Measured properties

composition	thermal conductivity (measured) [W/(m K)]
B (573.2 K)	11
HfO2 (ceramic, density 9.0 g/cm3)	1.73
Au	295.2
TiO2 (polycrystal, 300 K)	8.48
Sr0.95La0.05TiO3 (780 K)	4.2
C (pyrolytic graphite, along c, 273 K)	6.4
Fe0.894Cr0.100Mo0.006 (polycrystal, bcc, smoothed by linear fit, 300 K)	32.09
PbTe (p-type, 0.1 at.% Na, 473 K)	1.51